- Dy3Fe27.4Cr1.6 (Fe site type 3, for Fe, 4.2 K): hyperfine field (lab-measured) 24.4 T
- BaFe12O19 (P63/mmc, polycrystal, magnetoplumbite, 4f1 tetrahedral site, for Fe, 298 K): hyperfine field (lab-measured) 48.66 T